{"formula": "Ga0.901Ge0.099N0.910 (film, 5.5e+19 carriers per cm³, wurtzite, direct Tauc plot, n-type, sputtered at 150 W, UV-Vis Tauc plot, 298 K)", "source": "lab-measured", "optical gap [eV]": 3.0}
{"formula": "ZnS (amorphous, film, direct transition, as-deposited at 30 C, Tauc plot)", "source": "lab-measured", "optical gap [eV]": 4.0}